Experimental results

compound, source, Curie-Weiss temperature [K]
"Lu0.976Ho0.024Ni2B2C (Curie-Weiss fit above 250 K, along c)", lab-measured, -35
"Y2Ir1.9Ru0.1O7 (Fd-3m, polycrystal, pyrochlore)", lab-measured, -335
"Al70Pd20Mn8Co2 (polycrystal, icosahedral quasicrystal, fit above 217 K, 1000 Oe)", lab-measured, 181.5
"Cu0.99918Mn0.00082 (annealed, quenched-melt ingot)", lab-measured, -1.7